Reported measurements

Cs2Nb4O11 (pyrochlore-like) was studied experimentally, and its band gap equals 3.7 eV.

As measured, Ga0.13In0.87As0.37P0.63 (300 K) is found to have a band gap of 1.05 eV.

Te was studied experimentally, and its band gap equals 0.33 eV.

As measured, Al0.35Ga0.65As (direct) is found to have a band gap of 1.93 eV.

As measured, CuAlS2 (I-42d, chalcopyrite) is found to have a band gap of 3.6 eV.

As measured, Ga0.8Al0.2As (film) is found to have a band gap of 1.7 eV.

InSb (bulk, 77 K) was studied experimentally, and its band gap equals 0.25 eV.

S (orthorhombic) was studied experimentally, and its band gap equals 2.6 eV.

TiO2 (P42/mnm, rutile, 10 K) was studied experimentally, and its band gap equals 3.05 eV.

BaZnSnS4 (orthorhombic) was studied experimentally, and its band gap equals 3.25 eV.

ZnSe (film, electrodeposited layer) was studied experimentally, and its band gap equals 2.7 eV.

As measured, C (300 K) is found to have a band gap of 5.47 eV.

As measured, Xe (solid, exciton absorption spectrum) is found to have a band gap of 9.28 eV.

As measured, Cu3N (film) is found to have a band gap of 1.65 eV.

Cs2Tl2Cl6 (double perovskite, indirect) was studied experimentally, and its band gap equals 2.5 eV.

AlN (direct, not the zinc-blende form, 300 K) was studied experimentally, and its band gap equals 6.2 eV.

LaTaON2 (perovskite) was studied experimentally, and its band gap equals 2.0 eV.

CdS (bulk (large) crystals) was studied experimentally, and its band gap equals 2.42 eV.

As measured, Bi2O3 (direct, 77 K) is found to have a band gap of 3.1 eV.

BiOF (P4/nmm, matlockite structure, tetragonal) was studied experimentally, and its band gap equals 3.4 eV.

CuSCN (film) was studied experimentally, and its band gap equals 3.8 eV.

As measured, CdGeP2 (0 K) is found to have a band gap of 1.8 eV.

GaN (P63mc, wurtzite, 0 K) was studied experimentally, and its band gap equals 3.48 eV.

As measured, Bi2Se3 (bulk, approximate) is found to have a band gap of 0.3 eV.